Laboratory data

CuAl2 by measurement -> superconducting temperature 1 K
RhTe2 by measurement -> superconducting temperature 1.51 K
YBa2Cu3O6.95 (Pmmm, orthorhombic) by measurement -> superconducting temperature 93 K
YBa2Cu3O7 (ceramic, resistive onset, zero resistance at 90-92 K) by measurement -> superconducting temperature 95 K